Measured properties

compound & method & Vickers hardness [kgf/mm²] \\
\hline
Cu12Sb4S13 (tetrahedrite, natural mineral, 100 g load) & experiment & 351 \\
Os (P63/mmc, hcp, annealed) & experiment & 500 \\
Fe4Mo2C & experiment & 1070 \\
Cu (unreinforced matrix sample) & experiment & 64 \\
TiN (film, 1 um PVD layer on nitrided titanium alloy, substrate may contribute) & experiment & 2100 \\
Co (10 g load, mechanically polished) & experiment & 261 \\
Cu (free-air ball melted from bonding wire) & experiment & 84 \\
Ni0.793W0.207 (film, electrodeposited, annealed 24 h at 723 K, 9.0 nm grains) & experiment & 962 \\